Values from experiment

Task: give the experimental result for Si (singly positive defect component, equilibrium, for In).
Answer: diffusion prefactor D0 415 cm²/s

Q: What diffusion prefactor D0 has been measured for Ti (polycrystal, β, 99.62% pure, for C, 1373 to 1673 K)?
A: 0.00302 cm²/s.

Task: give the experimental result for Fe (dilute, paramagnetic range below 911 C, for Mn, 1033 to 1184 K).
Answer: diffusion prefactor D0 0.452 cm²/s

Task: give the experimental result for Ag (high-temperature term of two-exponential fit, for Ag, 594 to 1228 K).
Answer: diffusion prefactor D0 3.3 cm²/s

Q: What diffusion prefactor D0 has been measured for Ge (for As, 773 to 973 K)?
A: 3 cm²/s.

Task: give the experimental result for GaAs (surface alloying, for Se).
Answer: diffusion prefactor D0 3000 cm²/s

Q: What diffusion prefactor D0 has been measured for Si (low dopant concentration, for Al, 1273 to 1623 K)?
A: 4.8 cm²/s.

Task: give the experimental result for Cu (for Cu, 773 to 1273 K).
Answer: diffusion prefactor D0 0.2 cm²/s

Task: give the experimental result for CsBr (for Cs, 593 to 823 K).
Answer: diffusion prefactor D0 15 cm²/s

Task: give the experimental result for Cu (interdiffusion, dilute limit, for Ni, 1038 to 1339 K).
Answer: diffusion prefactor D0 1.4 cm²/s

Task: give the experimental result for Ni61Sn39 (P63/mmc, B8_2, for Ni, in the basal plane).
Answer: diffusion prefactor D0 0.51 cm²/s

Task: give the experimental result for Al0.268Ni0.732 (polycrystal, for Ni, 1173 to 1573 K).
Answer: diffusion prefactor D0 3.11 cm²/s

Task: give the experimental result for Fe (ferrite (α), ferromagnetic iron, for Mn, 973 to 1033 K).
Answer: diffusion prefactor D0 1.49 cm²/s

Task: give the experimental result for GaAs (for Cd, 1141 to 1422 K).
Answer: diffusion prefactor D0 0.05 cm²/s

Q: What diffusion prefactor D0 has been measured for Ni3Al (Pm-3m, L1_2 (Cu3Au type), for Ni)?
A: 1 cm²/s.

Q: What diffusion prefactor D0 has been measured for Tl (P63/mmc, hcp, for Ag, along c, 358 to 499 K)?
A: 0.027 cm²/s.

Q: What diffusion prefactor D0 has been measured for Si (for Sb, 1368 to 1653 K)?
A: 5.6 cm²/s.

Task: give the experimental result for Pd (alpha-phase Pd-D, mean of several studies, for D).
Answer: diffusion prefactor D0 0.00259 cm²/s

Task: give the experimental result for MgO (Fm-3m, rocksalt, for O).
Answer: diffusion prefactor D0 3.9e-06 cm²/s

Task: give the experimental result for Ti (β, for O, 1203 to 1423 K).
Answer: diffusion prefactor D0 31400 cm²/s

Q: What diffusion prefactor D0 has been measured for Si (for Ti, 1223 to 1473 K)?
A: 0.015 cm²/s.

Q: What diffusion prefactor D0 has been measured for Co (polycrystal, ferromagnetic region, for Co, 1045 to 1321 K)?
A: 0.5 cm²/s.

Q: What diffusion prefactor D0 has been measured for Ge (apparent diffusivity, dissociative mechanism, for Co)?
A: 0.16 cm²/s.

Task: give the experimental result for Cu (for H).
Answer: diffusion prefactor D0 0.0106 cm²/s